[measured] Na2S2: melting point = 484 °C
[measured] NaAl2PO6 (congruent): melting point = 882 °C
[measured] Pb (Fm-3m, fcc): melting point = 329 °C
[measured] CuCN (monoclinic): melting point = 475 °C
[measured] TiC (fcc): melting point = 3070 °C
[measured] Ga6SnTe10 (rhombohedral, incongruent): melting point = 695 °C
[measured] Zn2SiO4 (R-3, willemite): melting point = 1512 °C
[measured] PbMoO4 (I41/a): melting point = 1070 °C
[measured] CaBi2B4O10 (incongruent): melting point = 700 °C
[measured] Bi (R-3m, rhombohedral): melting point = 271.3 °C
[measured] Mn5Si3 (congruent): melting point = 1285 °C
[measured] Cr(NO3)3(H2O)9: melting point = 65 °C
[measured] MnMoO4: melting point = 1130 °C
[measured] B3N3H6: melting point = -58.2 °C
[measured] Pd0.6Ag0.4: melting point = 1330 °C
[measured] HfN (Fm-3m, NaCl type): melting point = 3387 °C